Researchers measured Cu (0 K) and found that its cohesive energy is 3.49 eV per atom. When SnF4 is measured, the cohesive energy is 3.69 eV per atom.